Ge (diamond, high-purity, drift, 77 K) | lab-measured | hole mobility 42000 cm²/(V s)
Cu2O (film, 1e+15 carriers per cm³, film on quartz annealed at 900 C, 600 nm grains, Hall, 298 K) | lab-measured | hole mobility 50 cm²/(V s)
Ge (p-type, Ga-doped, 297 K Hall coefficient 1800 cm3/C, Hall, 77 K) | lab-measured | hole mobility 14000 cm²/(V s)
Cu2O (film, 3.7e+15 carriers per cm³, cubic, p-type, as-deposited sputtered nanocrystalline film, Hall, 298 K) | lab-measured | hole mobility 0.65 cm²/(V s)
GaN | lab-measured | hole mobility 20 cm²/(V s)
PbS (intrinsic, 298 K) | lab-measured | hole mobility 600 cm²/(V s)
ZnO (film, 1.3e+17 carriers per cm³, p-type, Sb-doped, 0.2 um MBE epitaxial layer on Si, 298 K) | lab-measured | hole mobility 8 cm²/(V s)
Hg0.6Cd0.4Te (p-type, 300 K) | lab-measured | hole mobility 100 cm²/(V s)
InSb (F-43m, zincblende, 300 K) | lab-measured | hole mobility 850 cm²/(V s)
Ge (1.5e+18 carriers per cm³, p-type, heavily doped, nearly temperature independent 10-300 K, Hall, 300 K) | lab-measured | hole mobility 500 cm²/(V s)
ZnO (film, 9e+16 carriers per cm³, p-type, N-doped, grown by molecular beam epitaxy) | lab-measured | hole mobility 2 cm²/(V s)
SiC (4H, maximum, 300 K) | lab-measured | hole mobility 120 cm²/(V s)
C (Fd-3m, diamond, approximate value, 300 K) | lab-measured | hole mobility 2300 cm²/(V s)
GaAs (modestly doped, drift, 300 K) | lab-measured | hole mobility 320 cm²/(V s)
Ge (p-type, Ga-doped, 297 K Hall coefficient 240 cm3/C, Hall, 77 K) | lab-measured | hole mobility 5600 cm²/(V s)
GaSb (approximate, 298 K) | lab-measured | hole mobility 650 cm²/(V s)
ZnO (film, 2.2e+17 carriers per cm³, p-type, N and Al co-doped) | lab-measured | hole mobility 0.43 cm²/(V s)
PbTe (Fm-3m, NaCl type, 298 K) | lab-measured | hole mobility 1330 cm²/(V s)
GaAs (p-type layer, Be-implanted 1e14 ions/cm2 at 200 keV, annealed 550 C, about 60% activated) | lab-measured | hole mobility 175 cm²/(V s)
C (Fd-3m, film, 3e+18 carriers per cm³, diamond, B-doped polycrystalline CVD film, Hall) | lab-measured | hole mobility 0.6 cm²/(V s)
GaAs (listed as (light) hole mobility, 298 K) | lab-measured | hole mobility 400 cm²/(V s)
Al0.5Ga0.5N (film, 2.2e+17 carriers per cm³, wurtzite, p-type, Mg-doped, on AlN/sapphire template) | lab-measured | hole mobility 2.7 cm²/(V s)
PbTe (Fm-3m, rock salt) | lab-measured | hole mobility 1000 cm²/(V s)
BiI3 | lab-measured | hole mobility 20 cm²/(V s)